Laboratory data

By experiment, one obtains for Si (electron emission, for dislocation) a defect level below the conduction band of 0.38 eV. Measurements on Ge (donor-like, at tilt grain boundary in Sb-doped bicrystal, for vacancy-oxygen complex) yield a defect level below the conduction band of 0.21 eV. By experiment, one obtains for GaN (carbon-related, for C) a defect level below the conduction band of 2.05 eV. By experiment, one obtains for CdTe (shallower trap level in Cl-doped high-resistivity material, for Cl) a defect level below the conduction band of 0.027 eV. Measurements on Si (acceptor, for vacancy-oxygen pair (A center)) yield a defect level below the conduction band of 0.17 eV. Measurements on C (film, diamond, donor, substitutional N, approximate, CVD film, for N) yield a defect level below the conduction band of 1.5 eV. By experiment, one obtains for GaN (for Mg-related defect) a defect level below the conduction band of 0.355 eV. By experiment, one obtains for Si (substitutional, deep level, for Co) a defect level below the conduction band of 0.41 eV. Measurements on Si (probably acceptor, for Co-H complex) yield a defect level below the conduction band of 0.17 eV. Measurements on KCl (optical photoionisation threshold of F' centre, leaving F centre plus free electron, for F' centre (halogen vacancy with two electrons)) yield a defect level below the conduction band of 1.1 eV. By experiment, one obtains for InP (donor, isolated substitutional, for Ti) a defect level below the conduction band of 0.63 eV. Measurements on GaAs (deep donor EL2, thermal activation energy, for As antisite) yield a defect level below the conduction band of 0.773 eV. Measurements on C (Fd-3m, film, diamond, deuterium-related donor, B-doped layer deuterated, annealed 520 C further 1 h, for D) yield a defect level below the conduction band of 0.31 eV. By experiment, one obtains for Si (for vacancy-oxygen complex) a defect level below the conduction band of 0.17 eV. By experiment, one obtains for Si (donor, for Sb, 298 K) a defect level below the conduction band of 0.04 eV. By experiment, one obtains for Si (single acceptor level, activation enthalpy of electron ionisation, strain-relaxed MBE layer, for Sb-vacancy pair) a defect level below the conduction band of 0.41 eV. Measurements on GaAs (donor, bulk n-type, tentative assignment, approximate, for As antisite-As vacancy complex) yield a defect level below the conduction band of 0.15 eV. Measurements on GaN (for Ga vacancy-O complex) yield a defect level below the conduction band of 0.64 eV. By experiment, one obtains for Si (electron-irradiated, for divacancy) a defect level below the conduction band of 0.39 eV. By experiment, one obtains for Si (n-type, high carbon content, for substitutional phosphorus-interstitial carbon pair) a defect level below the conduction band of 0.3 eV. Measurements on CdF2 (donor, metastable shallow effective-mass state, thermal ionization energy, for In) yield a defect level below the conduction band of 0.1 eV. By experiment, one obtains for GaAs (simple donor, ionization energy, for C) a defect level below the conduction band of 0.006 eV. Measurements on Ge (donor, low concentration, for Li) yield a defect level below the conduction band of 0.01 eV. By experiment, one obtains for Si (proton-irradiated n-type, for Cs-Sii-Cs complex (substitutional carbon and Si interstitial)) a defect level below the conduction band of 0.12 eV.